Values from experiment

compound, source, unit cell
"Ca(UO2)2(PO4)2(H2O)11 (I4/mmm, autunite, water content 10-12 H2O)", experimental, "a = 6.99 Å, c = 20.63 Å"
"ZrRe2 (P63/mmc, C14)", experimental, "a = 5.259 Å, c = 8.615 Å"
"La2SnS5 (orthorhombic, La2SnS5 type)", experimental, b = 7.89 Å
ScPO4 (tetragonal), experimental, "a = 6.578 Å, c = 5.79 Å"
FePO4(H2O)3 (koninckite), experimental, "a = 11.95 Å, c = 14.52 Å"
RbFeF3 (perovskite), experimental, a = 4.174 Å
"Ba3MgNb2O9 (P-3m1, 1:2 ordered hexagonal perovskite)", experimental, "a = 5.775 Å, c = 7.088 Å"
CrCoSi (Co2Si type), experimental, "a = 5.9 Å, b = 3.7 Å, c = 6.75 Å"
"Ag5Cd8 (I-43m, gamma-brass type (D8_2))", experimental, a = 9.983 Å
BaUO4, experimental, "a = 5.751 Å, b = 8.135 Å, c = 8.236 Å"
CdCl0.26(OH)1.74, experimental, "a = 3.54 Å, c = 5.04 Å"
"VCl3 (powder, FeCl3 type)", experimental, c = 17.45 Å
"ZnGa2Se4 (defect chalcopyrite (uncertain), 298 K)", experimental, "a = 5.496 Å, c = 10.99 Å"
Pb6Bi2Se9 (orthorhombic), experimental, "a = 4.257 Å, b = 14.105 Å, c = 32.412 Å"
"Ca6(AsO4)(AsO3OH)3(PO4)(H2O)15 (R3c, machatschkiite)", experimental, "a = 15.127 Å, c = 22.471 Å"
"Fe (Im-3m, bcc (α), ambient conditions)", experimental, a = 2.86 Å
"Ga (γ, orthorhombic)", experimental, "a = 10.6 Å, b = 13.56 Å, c = 5.19 Å"
"SiO2 (quartz, natural mineral)", experimental, a = 4.897 Å
"Tl2Ba2CaCu2O8 (polycrystal, Tl-2212, in multiphase sample, final anneal 905 C in sealed tube)", experimental, "a = 3.862 Å, c = 29.53 Å"
"Cs2WCl6 (Fm-3m, powder, K2PtCl6 type)", experimental, a = 10.27 Å
LiMgSO4F (tavorite), experimental, "a = 5.162 Å, b = 5.388 Å, c = 7.073 Å"
La0.5Lu0.5C2 (hexagonal), experimental, "a = 5.78 Å, c = 8.32 Å"
"AgBiS2 (R-3m, β, matildite)", experimental, "a = 4.07 Å, c = 19.06 Å"
K2Ca(SO4)2(H2O) (syngenite), experimental, "a = 9.72 Å, b = 7.16 Å, c = 6.21 Å"